Values from experiment

Experiments find that GaAs (acceptor, Ga site, for Ni) has a defect level above the valence band of 0.35 eV. Experiment gives Ga2O3 (C2/m, β, Mg-doped insulating crystal, for Mg) a defect level above the valence band of 1.06 eV. Experiments find that Ge (acceptor, for Ni) has a defect level above the valence band of 0.4 eV. Experiments find that C (diamond, acceptor, B density about 2.8e17 cm-3, from fit including excited states, for B) has a defect level above the valence band of 0.323 eV. Experiment gives Ge (acceptor, singly charged A-, for Co) a defect level above the valence band of 0.25 eV. Experiments find that GaAs (double donor, upper of two levels, for As antisite on Ga site) has a defect level above the valence band of 0.7 eV. Experiments find that ZnO (acceptor, Zn site, for Ag) has a defect level above the valence band of 0.2 eV. Experiment gives Ge (acceptor, A- state, for Mn) a defect level above the valence band of 0.16 eV. Experiment gives Ge (single acceptor, -/0, for VO (vacancy-oxygen)) a defect level above the valence band of 0.27 eV. Experiments find that SiC (P63mc, 6H, acceptor, thermal ionisation energy, one of two levels, for Be) has a defect level above the valence band of 0.6 eV. Experiment gives Ge (donor, +/0, substitutional, for Au) a defect level above the valence band of 0.044 eV. Experiment gives Si (hole trap, for FeV2 complex (interstitial Fe + divacancy)) a defect level above the valence band of 0.184 eV. Experiment gives GaN (for Li) a defect level above the valence band of 0.95 eV. Experiment gives GaN (P63mc, wurtzite, acceptor, for Mg) a defect level above the valence band of 0.17 eV. Experiment gives Ge (double acceptor, first ionization, for Mn) a defect level above the valence band of 0.16 eV. Experiment gives Ge (donor, +/0, for Ag) a defect level above the valence band of 0.035 eV. Experiment gives Si (donor, for W) a defect level above the valence band of 0.4 eV. Experiments find that Si (hole trap, electron irradiated, for divacancy) has a defect level above the valence band of 0.17 eV. Experiment gives Si (acceptor, optical ionization energy, for Ga) a defect level above the valence band of 0.071 eV. Experiments find that Ge (acceptor, second level, for Pt) has a defect level above the valence band of 0.5 eV. Experiment gives Si (acceptor, substitutional, activation energy, for Cd) a defect level above the valence band of 0.5 eV. Experiment gives SiC (P63mc, 6H, shallow acceptor, cubic-like sites (k1, k2), for Al) a defect level above the valence band of 0.2485 eV. Experiments find that Ge (acceptor, for Cu) has a defect level above the valence band of 0.045 eV. Experiment gives GaAs (double donor, EL2, for As antisite) a defect level above the valence band of 0.5 eV. Experiments find that Hg0.61Cd0.39Te (hole trap related to Cu, p-type, for Cu) has a defect level above the valence band of 0.15 eV. Experiments find that GaN (P63mc, wurtzite, acceptor, Ga site, for Zn) has a defect level above the valence band of 0.4 eV. Experiments find that Si (acceptor, ground state, for Al) has a defect level above the valence band of 0.068 eV. Experiments find that Ge (first acceptor level, for Hg) has a defect level above the valence band of 0.087 eV. Experiments find that Ge (substitutional Cu, second acceptor level, -/2-, for Cu) has a defect level above the valence band of 0.32 eV. Experiments find that InP (acceptor, Mn2+ (3d5) state, for Mn) has a defect level above the valence band of 0.26 eV. Experiment gives Ge (acceptor, upper of two levels, for vacancy-phosphorus pair) a defect level above the valence band of 0.41 eV. Experiment gives GaAs (shallow acceptor, for Mg) a defect level above the valence band of 0.03 eV.